Researchers measured V2O (monoclinic, 298 K) and found that its formation enthalpy is -458 kJ/mol.

Researchers measured ThB4 (P4/mbm, 298 K) and found that its formation enthalpy is -217 kJ/mol.

When Mg2Si2O6 (clinoenstatite, 298 K) is measured, the formation enthalpy is -3088 kJ/mol.

Researchers measured PtS2 (298 K) and found that its formation enthalpy is -115.5 kJ/mol.

Researchers measured Ag4GeS4 (298 K) and found that its formation enthalpy is -235 kJ/mol.

Researchers measured HgSe (cubic) and found that its formation enthalpy is -59 kJ/mol.

When Co2SiO4 (298 K) is measured, the formation enthalpy is -1399 kJ/mol.

When Th2S3 (Pnma, 298 K) is measured, the formation enthalpy is -1082 kJ/mol.

Researchers measured SiO2 (quartz, 298 K) and found that its formation enthalpy is -910.7 kJ/mol.

When Cr2O3 is measured, the formation enthalpy is -1129.2 kJ/mol.

When RbCl (298 K) is measured, the formation enthalpy is -435.5 kJ/mol.

Researchers measured TiBr2 (298 K) and found that its formation enthalpy is -397.5 kJ/mol.

Researchers measured NbC0.783 (298 K) and found that its formation enthalpy is -121.1 kJ/mol.

When NH4HCO3 is measured, the formation enthalpy is -852 kJ/mol.

Researchers measured Ga2O3 and found that its formation enthalpy is -1079.5 kJ/mol.

Researchers measured BeI2 (298 K) and found that its formation enthalpy is -188.7 kJ/mol.